Reported measurements

CoSi2 (film, volume diffusion, for B, 673 to 1073 K) was studied experimentally, and its activation energy of diffusion equals 2 eV.
As measured, Al2O3 (for Na, 1496 to 2023 K) is found to have an activation energy of diffusion of 2.17 eV.
Si (singly positive vacancy component, for Ga) was studied experimentally, and its activation energy of diffusion equals 3.92 eV.
As measured, Ti (Im-3m, β, dilute, for Mn, 1198 to 1483 K) is found to have an activation energy of diffusion of 1.46 eV.
As measured, Be (for Cu, along a, 973 to 1273 K) is found to have an activation energy of diffusion of 1.9904 eV.
Si (intrinsic, for Ga) was studied experimentally, and its activation energy of diffusion equals 4.12 eV.
Cu (approximate value, self-diffusion, for Cu) was studied experimentally, and its activation energy of diffusion equals 2 eV.
As measured, CsI (for Xe, 423 to 773 K) is found to have an activation energy of diffusion of 1 eV.